Measured properties

## Cu0.335Se0.582(HSeO3)2CuCl3(H2O)3 (Pna21, shortest at Cu1 octahedral site, for Cu-Cl, 296 K)
Measured results
bond length: 2.3 Å

## LaCl3 (for La-Cl)
Measured results
bond length: 2.97 Å

## Na4Zr2(SiO4)3 (R-3c, mean, for Si-O)
Measured results
bond length: 1.624 Å

## Tl2Mo6Se6 (P63/m, Tl2Mo6Se6 type, shortest of the Mo-chalcogen distances, for Mo-Se)
Measured results
bond length: 2.611 Å

## Al2MnO4 (Fd-3m, spinel, for Al-O)
Measured results
bond length: 1.95 Å

## Be (P63/mmc, hcp, for Be-Be, 298 K)
Measured results
bond length: 2.22 Å

## Nd2O3 (for Nd-O)
Measured results
bond length: 2.38 Å

## Fe90Zr10 (amorphous, as-quenched, longer of two fitted subshells, for Fe-Fe, 298 K)
Measured results
bond length: 2.39 Å